compound	Young's modulus (experimental) [GPa]
Sb (rhombohedral, approximate, varies with texture, 298 K)	55
KGd(WO4)2 (monoclinic, along b)	152
Al2O3 (polycrystal, commercial continuous fibre, 20 um diameter)	379
Ni (polycrystal, untextured, approximate)	207